Reported measurements

- Si (for B): diffusion prefactor D0 (lab-measured) 0.72 cm²/s
- Mg2SiO4 (forsterite, for O, 1548 to 1898 K): diffusion prefactor D0 (lab-measured) 0.0035 cm²/s
- Cu0.533Zn0.467 (polycrystal, β, ordered, local fit to curved Arrhenius plot near 300 C, for Zn, 573 K): diffusion prefactor D0 (lab-measured) 1 cm²/s
- Fe (fcc, for C): diffusion prefactor D0 (lab-measured) 0.12 cm²/s
- Pd0.5Ag0.5 (dilute hydrogen, for H, 533 to 913 K): diffusion prefactor D0 (lab-measured) 0.00182 cm²/s
- Si (for P, 1173 to 1473 K): diffusion prefactor D0 (lab-measured) 1.1 cm²/s
- Cu (for Al, 985 to 1270 K): diffusion prefactor D0 (lab-measured) 0.131 cm²/s
- Na (for Na): diffusion prefactor D0 (lab-measured) 0.36 cm²/s
- Cu2S (for Cu, 473 to 723 K): diffusion prefactor D0 (lab-measured) 0.00025 cm²/s
- Si (for Fe, along [111], 1373 to 1623 K): diffusion prefactor D0 (lab-measured) 0.0062 cm²/s
- Fe (Im-3m, bcc, for C): diffusion prefactor D0 (lab-measured) 0.0041 cm²/s
- Ti (β, chemical diffusion, 0-10 at.% Zr, for Zr, 1173 to 1573 K): diffusion prefactor D0 (lab-measured) 0.018 cm²/s
- Ti0.794Mn0.206 (for Ti): diffusion prefactor D0 (lab-measured) 0.547 cm²/s
- Fe (polycrystal, α, for Cr, 1048 to 1148 K): diffusion prefactor D0 (lab-measured) 2.53 cm²/s
- Fe (Fm-3m, γ, extrapolated to zero carbon concentration, for C): diffusion prefactor D0 (lab-measured) 0.234 cm²/s
- Ti (Im-3m, β, below about 1200 C, for Ta): diffusion prefactor D0 (lab-measured) 0.00072 cm²/s
- Fe0.9938Mo0.0062 (polycrystal, paramagnetic range, for Fe, 953 to 1173 K): diffusion prefactor D0 (lab-measured) 23.6 cm²/s
- In2O3 (film, oxide on InSb, from oxidation, for In, 581 to 680 K): diffusion prefactor D0 (lab-measured) 0.0078 cm²/s
- LiNbO3 (congruent composition, ca. 48.6 mol% Li2O, for Ti, 1273 to 1373 K): diffusion prefactor D0 (lab-measured) 0.00025 cm²/s
- K2Mg2(SO4)3 (langbeinite, 4He, for He): diffusion prefactor D0 (lab-measured) 0.759 cm²/s
- Mg (for In, in the basal plane, 747 to 906 K): diffusion prefactor D0 (lab-measured) 1.88 cm²/s
- Pt (dilute, for Al): diffusion prefactor D0 (lab-measured) 0.0013 cm²/s
- Cd (P63/mmc, hcp, for Cd, 400 to 582 K): diffusion prefactor D0 (lab-measured) 0.075 cm²/s
- Zn0.9965Ag0.0035 (for Zn, in the basal plane, 618 to 693 K): diffusion prefactor D0 (lab-measured) 0.22 cm²/s
- KMg3AlSi3O10(OH)2 (phlogopite, for Ar, 823 to 1353 K): diffusion prefactor D0 (lab-measured) 0.75 cm²/s
- Ni (fcc, for Ni): diffusion prefactor D0 (lab-measured) 1.23 cm²/s
- Cu (infinite dilution, for Fe): diffusion prefactor D0 (lab-measured) 1.4 cm²/s
- Cu (for H): diffusion prefactor D0 (lab-measured) 0.0066 cm²/s
- Si (substitutional Au, for Au): diffusion prefactor D0 (lab-measured) 0.00275 cm²/s
- PbS (Pb excess 1e18 cm-3, for Pb, 773 to 1073 K): diffusion prefactor D0 (lab-measured) 2.6e-05 cm²/s
- ZrC (for C, 1623 to 2423 K): diffusion prefactor D0 (lab-measured) 132 cm²/s
- CoGa (polycrystal, for Co): diffusion prefactor D0 (lab-measured) 555 cm²/s